Experimental results

## CuUO4(H2O)2 (at 589 nm, vandenbrandeite, greatest principal value)
Experimental results
refractive index: 1.8

## GeO2 (amorphous, at 486 nm)
Experimental results
refractive index: 1.6

## C (at 762.8 nm, diamond)
Experimental results
refractive index: 2.4

## Gd2(MoO4)3 (at 532.1 nm, orthorhombic, least principal value)
Experimental results
refractive index: 1.9

## AlOOH (at 589 nm, diaspore (α), middle principal value)
Experimental results
refractive index: 1.7

## As2S3 (amorphous, at 3300 nm)
Experimental results
refractive index: 2.4

## NaNO3 (at 434 nm, in the basal plane, 298 K)
Experimental results
refractive index: 1.6

## Mg3(OH)4Si2O5 (at 589 nm, least principal value)
Experimental results
refractive index: 1.5

## FeO(OH) (at 589 nm, lepidocrocite (γ), single value)
Experimental results
refractive index: 2.2

## CaMg3(CO3)4 (R32, at 589 nm, huntite, natural sample with minor Sr, along c)
Experimental results
refractive index: 1.6

## FeOOH (at 589 nm, goethite (α), greatest principal value)
Experimental results
refractive index: 2.4

## LiInS2 (at 1600 nm, along c)
Experimental results
refractive index: 2.2

## LiBr (long-wavelength limit, n infinity)
Experimental results
refractive index: 1.8

## (Pb3MgNb2O9)0.20667(PbTiO3)0.38 (at 587.6 nm, in the basal plane, 298 K)
Experimental results
refractive index: 2.6

## C (Fd-3m, diamond, visible light, rounded value)
Experimental results
refractive index: 2.4

## Cs2Fe(SO4)2(H2O)6 (at 589 nm, monoclinic, middle principal value)
Experimental results
refractive index: 1.5